## Al2O3 (isotropic value computed from single-crystal data, linear fit value at 0 C, 273 K)
Measured results
Young's modulus: 414 GPa

## Si3N4 (ceramic, hot pressed, yttria-doped)
Measured results
Young's modulus: 300 GPa

## Si3N4 (ceramic, fully dense, pressureless sintered after nitridation (NPS), 298 K)
Measured results
Young's modulus: 300 GPa

## Bi0.5Sb1.5Te3 (polycrystal, ball milled, spark plasma sintered, grain size about 63 um)
Measured results
Young's modulus: 45 GPa

## Ca3Ga2Ge3O12 (Ia-3d, garnet, average from measured elastic constants)
Measured results
Young's modulus: 186 GPa

## Si (nominal value, 300 K)
Measured results
Young's modulus: 160 GPa

## SiO2 (amorphous, fibre or wire)
Measured results
Young's modulus: 73.5 GPa

## Ce0.9Fe3.5Co0.5Sb12 (polycrystal, wet-milled powder)
Measured results
Young's modulus: 126.8 GPa

## InP (F-43m, zincblende, along [100])
Measured results
Young's modulus: 61.1 GPa

## Ho (P63/mmc, A3 (hexagonal))
Measured results
Young's modulus: 67.08 GPa

## Fe40Co40B20 (amorphous, 298 K)
Measured results
Young's modulus: 174.2 GPa

## Sm0.91Y0.09S (Fm-3m, NaCl type, along [110])
Measured results
Young's modulus: 78.57 GPa

## Si0.11Ge0.89 (film, polycrystalline film 18 nm thick)
Measured results
Young's modulus: 113 GPa

## SiC (ceramic)
Measured results
Young's modulus: 407 GPa

## KCl
Measured results
Young's modulus: 24.1 GPa

## Mo2C
Measured results
Young's modulus: 530 GPa

## Al2O3 (polycrystal, α, continuous fibre, along fibre axis)
Measured results
Young's modulus: 385 GPa

## SiC (whiskers, along their axis)
Measured results
Young's modulus: 480 GPa

## Y (P63/mmc, α)
Measured results
Young's modulus: 66.3 GPa

## Au (293 K)
Measured results
Young's modulus: 78.45 GPa

## Ni (polycrystal, annealed, commercial purity)
Measured results
Young's modulus: 206.84 GPa

## ZrO2 (1273 K)
Measured results
Young's modulus: 128 GPa

## Sm0.20Y0.80S (Fm-3m, NaCl type, along [110])
Measured results
Young's modulus: 92.48 GPa

## TiB2 (polycrystal, fibre)
Measured results
Young's modulus: 520 GPa